| Crystal | Eg (eV) |
|---|---|
| CaPd₂P₂ | 0 |
| Pb₃P₂S₈ | 2.4 |